## SrAl3(PO4)(SO4)(OH)6 (svanbergite, calculated from X-ray cell)
Experimental results
density: 3.18 g/cm³

## NaKLi4Al4Be3B10O27 (rhodizite)
Experimental results
density: 3.38 g/cm³

## Na4MgV10O28(H2O)24 (huemulite, calculated from unit cell)
Experimental results
density: 2.404 g/cm³

## HgTe (coloradoite)
Experimental results
density: 8.04 g/cm³

## PuO2 (Fm-3m)
Experimental results
density: 11.668 g/cm³

## Be (293 K)
Experimental results
density: 1.87 g/cm³

## Mg2B8O14(H2O)5 (halurgite, monoclinic)
Experimental results
density: 2.19 g/cm³

## HgSe (tiemannite)
Experimental results
density: 8.239 g/cm³

## Ti2S3
Experimental results
density: 3.52 g/cm³

## YBr3
Experimental results
density: 3.95 g/cm³

## Ti3GeC2 (polycrystal, theoretical density from lattice parameters)
Experimental results
density: 5.55 g/cm³

## ReSi2
Experimental results
density: 10.694 g/cm³